Experiments find that K2FeF5 (average, bridging F, for Fe-F) has a bond length of 2.02 Å.